Laboratory data

## Lu2Fe14B (8j1 site, for Fe, 77 K)
Measured results
ordered moment: 3.6 μB

## Ce0.98Y0.02PdAl (P-62m, powder, ZrNiAl type, amplitude of incommensurate modulated structure, for Ce, 1.3 K)
Measured results
ordered moment: 1.6 μB